Reported measurements

| compound | electron mass [m_e], lab-measured |
|---|---|
| Si (Fd-3m, diamond, density-of-states) | 1.1 |
| GaAs (bare band mass, polaron enhancement excluded) | 0.066 |
| Cd3P2 (1.1e+17 carriers per cm³, tetragonal, cyclotron mass, magnetic field perpendicular to c) | 0.049 |
| Ru2Si3 (Pbcn, orthorhombic) | 3.9 |